Laboratory data

composition & method & bulk modulus [GPa] \\
\hline
BeF2 (amorphous, adiabatic) & experiment & 19 \\
UO2 (polycrystal, cubic, isotropic average from single-crystal data, 293 K) & experiment & 212 \\